[lab-measured] Nb0.75V0.25: superconducting temperature = 4.7 K
[lab-measured] Pb (bulk): superconducting temperature = 7.196 K
[lab-measured] HgBa2Ca2Cu3O8 (tetragonal, unspecified oxygen excess): superconducting temperature = 133 K
[lab-measured] Ho1.2Mo6S8 (Chevrel phase): superconducting temperature = 1.2 K
[lab-measured] Ti80Nb20 (cold-deformed, before aging, with 0.09 wt% O): superconducting temperature = 6.9 K
[lab-measured] FeSe (bulk): superconducting temperature = 8 K
[lab-measured] NbN (nitrided wire): superconducting temperature = 16.17 K
[lab-measured] SmBa2Cu3O7 (oxygen content 6+delta): superconducting temperature = 94 K
[lab-measured] Nb3Au0.7Pt0.3 (Pm-3n, A15, partly disordered, quenched from 1550 °C): superconducting temperature = 10 K
[lab-measured] Nb: superconducting temperature = 9.2 K
[lab-measured] NbN (highest of three listed values, varies with purity): superconducting temperature = 15.6 K
[lab-measured] Y0.70Th0.30C1.55 (I-43d, bcc Pu2C3 type, high-pressure high-temperature synthesis, measured at ambient pressure): superconducting temperature = 17 K
[lab-measured] Y2Ba4Cu7O15 (Y-247): superconducting temperature = 92 K
[lab-measured] La0.2Na0.8Fe2As2: superconducting temperature = 27 K
[lab-measured] Ti3Pt (Pm-3n, A15): superconducting temperature = 0.5 K
[lab-measured] SrPd2Sb2 (P4/nmm, polycrystal, CaBe2Ge2 type, 1.4 K superconducting phase (LSP)): superconducting temperature = 1.4 K
[lab-measured] Nb3In (Pm-3n, A15, high-pressure synthesis, composition approximate): superconducting temperature = 9.2 K
[lab-measured] YRh4B4: superconducting temperature = 11.3 K
[lab-measured] Nb0.26U0.74 (cubic): superconducting temperature = 1.85 K
[lab-measured] Bi2.14Sr1.77Ca0.92Cu2O8: superconducting temperature = 93 K
[lab-measured] Mo0.63N0.37 (film, cubic, onset, about 37 at.% N, transition width 0.4 K): superconducting temperature = 11 K
[lab-measured] YBa2Cu3O7 (slightly oxygen-deficient): superconducting temperature = 93 K
[lab-measured] SrPt4Ge12 (Im-3, filled skutterudite): superconducting temperature = 5.4 K
[lab-measured] Zn: superconducting temperature = 0.825 K
[lab-measured] V3Pt (Pm-3n, A15): superconducting temperature = 2.8 K
[lab-measured] V3Si (approximate): superconducting temperature = 17 K
[lab-measured] HgBa2Ca4Cu5O12 (Hg-1245, nominal formula): superconducting temperature = 110 K
[lab-measured] Sm1.85Th0.15CuO4 (I4/mmm, T', onset, slightly oxygen deficient (O4-y)): superconducting temperature = 7 K
[lab-measured] Tl1.75Cd0.25Ba2CuO6 (zero resistance): superconducting temperature = 90 K
[lab-measured] Rb2KC60 (fcc, sample No. 2, a = 14.364 A): superconducting temperature = 26.4 K
[lab-measured] ZrB12 (Fm-3m, UB12 type): superconducting temperature = 5.82 K
[lab-measured] YBa2Cu3O6.6 (orthorhombic, plateau for oxygen content 6.50 to 6.70): superconducting temperature = 60 K